Measured properties

Experiment gives Te (rhombic (as listed), metallic) a melting point of 452 °C.
Experiments find that Sn (β (tetragonal)) has a melting point of 231.9 °C.
Experiment gives La2S3 (I-43d, γ, Th3P4-defect structure) a melting point of 2100 °C.
Experiment gives AgAsS2 a melting point of 417 °C.
Experiment gives H2O (ice, ice point, by definition of scale) a melting point of 0 °C.
Experiments find that BeO (bromellite) has a melting point of 2550 °C.
Experiments find that Na3PO3S(H2O)12 (hexagonal) has a melting point of 60 °C.
Experiment gives UAl3 (incongruent, peritectic decomposition to UAl2 and liquid) a melting point of 1350 °C.
Experiments find that RbPbCl3 (cubic) has a melting point of 440 °C.
Experiment gives KSCN (approximate) a melting point of 173 °C.
Experiments find that Cu2CdSnS4 (tetragonal, incongruent (peritectic)) has a melting point of 926 °C.
Experiments find that Ce3S4 (cubic) has a melting point of 2050 °C.
Experiment gives CaWO4 a melting point of 1620 °C.
Experiment gives Al4C3 (hexagonal) a melting point of 2100 °C.
Experiment gives Na2CO3 a melting point of 850 °C.
Experiment gives (HF)4(H2O) (solid) a melting point of -98.2 °C.
Experiment gives Ag a melting point of 961 °C.
Experiments find that B6H12 has a melting point of -82.3 °C.
Experiment gives Ag0.48Mg0.52 (Pm-3m, B2, solidus) a melting point of 815 °C.
Experiment gives CS2 a melting point of -112.8 °C.
Experiment gives Ba(OH)2(H2O)8 (incongruent, melts in its own crystal water) a melting point of 78 °C.
Experiment gives CaAl12O19 (colourless variety) a melting point of 1850 °C.
Experiments find that Re2O7 (approximate) has a melting point of 297 °C.
Experiments find that Pa has a melting point of 1600 °C.
Experiment gives Gd2Si2O7 (incongruent) a melting point of 1720 °C.
Experiment gives PbSO4 (dissociates from about 800 C) a melting point of 1087 °C.
Experiment gives XeFSb3F16 (incongruent, approximate) a melting point of 44 °C.
Experiment gives Mo (polycrystal, arc melted) a melting point of 2620 °C.
Experiment gives LaZn2 a melting point of 855 °C.
Experiments find that Ag2HgSnSe4 (congruent) has a melting point of 557 °C.
Experiment gives BiPd (congruent) a melting point of 600 °C.
Experiments find that B2H5Br has a melting point of -104 °C.